Ca₃Rh₄Sn₁₃ is metallic, so its band gap is 0 eV. LaRhSi₂ is a metal ($E_g$ = 0 eV). PRhTa is metallic, so its band gap is 0 eV. Rh₂Sr has no band gap: it is a metal. The band gap of RhV₃ is 0 eV, as it is metallic. The valence and conduction bands of rhodium diselenide (RhSe₂) are separated by about 0.6 eV.